Measured properties

| formula | melting point [K], measured |
|---|---|
| Ca5(CrO4)3Cl (apatite) | 1620 |
| Rb2Si2O5 | 1360 |
| AlSb (zincblende) | 1330 |
| As2O3 (octahedral, triple point, 28 mm Hg) | 547 |
| Ce2O3 | 2450 |
| In2O3 (cubic) | 2270 |
| Au (Fm-3m, fcc) | 1340 |
| AsI3 (hexagonal) | 414 |
| BeO | 2840 |
| ScAu (Pm-3m, B2) | 1970 |
| LiSrAlF6 (P-31c, Cr3+-doped laser crystal) | 1040 |
| CrF4 | 550 |
| CoK(PO3)3 (congruent) | 1080 |
| Se (gray) | 491 |
| N2O5 (solid) | 314 |
| PbS | 1400 |